Reported measurements

composition	thermal conductivity (experimental) [W/(m K)]
Al2O3 (R-3c, corundum, 1273 K)	10